Laboratory data

Experiments find that Au (4p3/2, for Au) has a core-level binding energy of 547 eV.

Experiment gives Au (4f7/2, Fermi level reference, for Au) a core-level binding energy of 83.98 eV.

Experiments find that BN (P63/mmc, hexagonal, N 2s, relative to Fermi level, for N) has a core-level binding energy of 19.4 eV.

Experiment gives Tl (4p1/2, for Tl) a core-level binding energy of 720 eV.